Ge15Sb5Te80 (amorphous, film, indirect, 120 nm thick, gap reduced in thin film, Tauc plot) was studied experimentally, and its optical gap equals 0.52 eV. As measured, Fe2O3 (α, indirect absorption threshold) is found to have an optical gap of 1.88 eV. CaTiO3 (Pnma, orthorhombic perovskite, optical transmission) was studied experimentally, and its optical gap equals 3.4 eV. TiO2 (film, sputtered polycrystalline film, rutile and anatase, optical absorption edge) was studied experimentally, and its optical gap equals 3.4 eV. ZnO (film, reactively evaporated, undoped) was studied experimentally, and its optical gap equals 3.3 eV. Sb2Se3 (Pnma, orthorhombic, optical absorption, 300 K) was studied experimentally, and its optical gap equals 1.2 eV. As measured, WSe2 (monolayer, A exciton emission peak, direct, CVD monolayer on sapphire, photoluminescence) is found to have an optical gap of 1.61 eV. As measured, Hg0.835Cd0.165Te (degenerate n-type, Burstein-Moss shifted, effective donors 4e16 cm-3, infrared transmission, 200 K) is found to have an optical gap of 0.12 eV.